Reported measurements

## Fe0.501Ni0.499 (fcc, for Ni)
Lab-measured results
ordered moment: 0.67 μB

## Ce (hexagonal, for Ce)
Lab-measured results
ordered moment: 0.6 μB

## Mn3Pt (F-phase, high-temperature magnetic phase, for Mn, 400 K)
Lab-measured results
ordered moment: 3.4 μB

## HoP (NaCl type, low temperature, for Ho)
Lab-measured results
ordered moment: 8.8 μB

## PrNi2B2C (staggered ordered moment, for Pr, in the basal plane)
Lab-measured results
ordered moment: 0.81 μB

## YBa2Cu3O6 (tetragonal, Cu2 site in CuO2 planes, low temperature, oxygen content 6+x with x < 0.2, for Cu)
Lab-measured results
ordered moment: 0.64 μB

## Fe2SiO4 (Pnma, Fe II site, for Fe, 4.2 K)
Lab-measured results
ordered moment: 4 μB

## RbMnF4(H2O) (powder, for Mn)
Lab-measured results
ordered moment: 3.46 μB

## UOTe (P4/nmm, for U)
Lab-measured results
ordered moment: 2.1 μB

## ErTiO3 (polycrystal, antiparallel to Er moments, for Ti)
Lab-measured results
ordered moment: 0.64 μB

## Ce0.925La0.075Ru2Si2 (tiny sublattice magnetisation at k0, for Ce)
Lab-measured results
ordered moment: 0.02 μB

## Mn (I-43m, α, site III, for Mn, 4.4 K)
Lab-measured results
ordered moment: 0.6 μB

## Sr2IrO4 (I41/a, tetragonal, canted moment within basal plane, for Ir)
Lab-measured results
ordered moment: 0.208 μB

## Gd (for Gd, 4.2 K)
Lab-measured results
ordered moment: 7 μB

## Y2Fe14B (average over Fe sites, for Fe)
Lab-measured results
ordered moment: 2.32 μB

## MnPt3 (Pm-3m, Cu3Au type, for Pt)
Lab-measured results
ordered moment: 0.26 μB

## Ir0.49Mn0.51 (P4/mmm, tetragonal, for Ir, 290 K)
Lab-measured results
ordered moment: 0.2 μB

## SrHo2O4 (powder, CaFe2O4 type, approximate, on one of two inequivalent Ho sites, for Ho, along c, 0.045 K)
Lab-measured results
ordered moment: 5 μB

## Cr2Te3 (P-31c, powder, Cr(1) site, uncertainty 0.18, for Cr, along c, 4.2 K)
Lab-measured results
ordered moment: 0.2 μB

## TbCo4B (1b site, for Tb, 15 K)
Lab-measured results
ordered moment: 7.3 μB

## Fe0.257Ni0.743 (fcc, for Ni)
Lab-measured results
ordered moment: 0.62 μB

## UGeSe (for U, along c, 4 K)
Lab-measured results
ordered moment: 0.26 μB

## CePt3Si (P4mm, tetragonal, assuming moments in basal plane, for Ce)
Lab-measured results
ordered moment: 0.16 μB

## UPt2Si2 (for U)
Lab-measured results
ordered moment: 1.67 μB

## FePd3 (Pm-3m, Cu3Au (L1_2) type, ordered, extrapolated to 0 K, for Fe, 0 K)
Lab-measured results
ordered moment: 3 μB

## YBa2Cu3O6 (at zero temperature, for Cu)
Lab-measured results
ordered moment: 0.6 μB

## MnBi (P63/mmc, low-temperature phase, NiAs type, for Mn, 10 K)
Lab-measured results
ordered moment: 4 μB

## Y2Fe14BN0.317 (P42/mnm, 4c site, for Fe, 300 K)
Lab-measured results
ordered moment: 1.31 μB

## YCo2Fe2B (2c site, for Co, 300 K)
Lab-measured results
ordered moment: 1.6 μB

## FeCO3 (R-3c, calcite type, for Fe)
Lab-measured results
ordered moment: 5 μB

## K2FeCl5(H2O) (for Fe)
Lab-measured results
ordered moment: 3.9 μB

## FeSO4 (Cmcm, CrVO4 type, for Fe)
Lab-measured results
ordered moment: 4.1 μB